Laboratory data

Al (297 K) by measurement -> Poisson's ratio 0.35
Pu (α) by measurement -> Poisson's ratio 0.15
Ti (polycrystal, hexagonal, derived from measured elastic moduli) by measurement -> Poisson's ratio 0.36
Rb (bcc) by measurement -> Poisson's ratio 0.29
Ho2O3 (293 K) by measurement -> Poisson's ratio 0.29
Ca5(PO4)3OH (powder, apatite, synthetic, isotropic compact, extrapolated from high pressure to full density) by measurement -> Poisson's ratio 0.28
Ho (polycrystal, 298 K) by measurement -> Poisson's ratio 0.26
Mo by measurement -> Poisson's ratio 0.3
Sm0.91Y0.09S (Fm-3m, NaCl type, transverse strain along [1-10], along [110]) by measurement -> Poisson's ratio 0.4
Y3Ga5O12 (Ia-3d, garnet, average from measured elastic constants) by measurement -> Poisson's ratio 0.28
Cu (fcc) by measurement -> Poisson's ratio 0.35
Al (typical value for pipe material) by measurement -> Poisson's ratio 0.33
Tm (P63/mmc, hcp, 300 K) by measurement -> Poisson's ratio 0.21
Al2O3 (ceramic, 99.5% purity, density 3.89 g/cm3, 293 K) by measurement -> Poisson's ratio 0.22
Al2O3 (ceramic, 99.5% pure, pressureless sintered, 3.90 g/cm3) by measurement -> Poisson's ratio 0.22
Mg (polycrystal, 293 K) by measurement -> Poisson's ratio 0.28